{"formula": "Ca5(PO4)3Cl (chlorapatite, monoclinic, pseudohexagonal cell, flux-grown)", "source": "experimental", "unit cell": "a = 9.64 Å, c = 6.73 Å"}
{"formula": "(NH4)2MnCl4 (I4/mmm, powder, K2NiF4 type)", "source": "experimental", "unit cell": "a = 5.049 Å, c = 16.148 Å"}
{"formula": "(NH4)2Mn(SO4)2(H2O)6 (Tutton salt, monoclinic)", "source": "experimental", "unit cell": "a = 9.29 Å"}
{"formula": "PrTl (Pm-3m, B2)", "source": "experimental", "unit cell": "a = 3.895 Å"}
{"formula": "Mo (Im-3m, polycrystal, bcc, foil, (211) peak)", "source": "experimental", "unit cell": "a = 3.147 Å"}
{"formula": "SmCo1.33Sn4.33 (PrRh1.33Sn4.33 type)", "source": "experimental", "unit cell": "a = 9.524 Å"}
{"formula": "SiP2 (SiP2(r), GeAs2 type)", "source": "experimental", "unit cell": "b = 10.09 Å"}
{"formula": "SrCoO3 (perovskite)", "source": "experimental", "unit cell": "a = 7.725 Å"}
{"formula": "HfTe5 (powder, HfTe5 type, 293 K)", "source": "experimental", "unit cell": "a = 3.971 Å, b = 14.499 Å, c = 13.729 Å"}
{"formula": "Co5BP3O14 (monoclinic)", "source": "experimental", "unit cell": "a = 6.405 Å, b = 8.238 Å, c = 18.955 Å"}
{"formula": "CaSO4 (anhydrite, Ccmm setting)", "source": "experimental", "unit cell": "a = 6.22 Å, b = 6.96 Å, c = 6.97 Å"}
{"formula": "YCo2Al7 (orthorhombic)", "source": "experimental", "unit cell": "a = 11.95 Å, b = 16.9 Å, c = 4.1 Å"}
{"formula": "MnAl (primitive tetragonal)", "source": "experimental", "unit cell": "a = 3.92 Å, c = 3.57 Å"}
{"formula": "Cs8Zn4Sn42 (clathrate type I, 298 K)", "source": "experimental", "unit cell": "a = 12.125 Å"}
{"formula": "In0.53Ga0.47As (approximate)", "source": "experimental", "unit cell": "a = 5.87 Å"}
{"formula": "NpO2 (Fm-3m, fluorite structure)", "source": "experimental", "unit cell": "a = 5.44 Å"}
{"formula": "Np3Se5", "source": "experimental", "unit cell": "a = 12.24 Å, b = 8.43 Å, c = 7.72 Å"}
{"formula": "Cr5S6 (trigonal)", "source": "experimental", "unit cell": "a = 5.982 Å, c = 11.509 Å"}
{"formula": "Pt (Fm-3m, fcc, 1200 K)", "source": "experimental", "unit cell": "a = 3.96 Å"}
{"formula": "CdTe (film, evaporated film)", "source": "experimental", "unit cell": "a = 6.48 Å"}
{"formula": "GdNi2 (Fd-3m, C15)", "source": "experimental", "unit cell": "a = 7.213 Å"}
{"formula": "Ni49.9Mn20.1Co5.0Ga25.0 (polycrystal, tetragonal non-modulated martensite, cubic-derived axes, c/a above 1, 298 K)", "source": "experimental", "unit cell": "a = 5.535 Å, c = 6.384 Å"}
{"formula": "UBe13 (powder, annealed 5 days at 950 C, 298 K)", "source": "experimental", "unit cell": "a = 10.253 Å"}
{"formula": "AlSi2N3O (cubic)", "source": "experimental", "unit cell": "a = 7.823 Å"}
{"formula": "SmF3 (orthorhombic)", "source": "experimental", "unit cell": "a = 6.669 Å, b = 7.059 Å, c = 4.405 Å"}
{"formula": "SrAlF5 (P4, BaFeF5 type)", "source": "experimental", "unit cell": "a = 14.089 Å"}
{"formula": "Gd (P63/mmc, hcp, along a)", "source": "experimental", "unit cell": "a = 3.634 Å"}
{"formula": "SiO2 (low tridymite, monoclinic, 293 K)", "source": "experimental", "unit cell": "a = 18.45 Å, b = 4.99 Å, c = 23.83 Å"}
{"formula": "W18O49 (monoclinic)", "source": "experimental", "unit cell": "b = 3.775 Å, c = 13.98 Å"}
{"formula": "Sr10(SiO4)3(CrO4)3F2 (P-6, apatite)", "source": "experimental", "unit cell": "a = 9.9 Å, c = 7.409 Å"}
{"formula": "Zr3MgO7 (Fm-3m, fluorite type)", "source": "experimental", "unit cell": "a = 5.07 Å"}
{"formula": "CaSnO3 (orthorhombic)", "source": "experimental", "unit cell": "a = 5.532 Å, b = 5.681 Å, c = 7.906 Å"}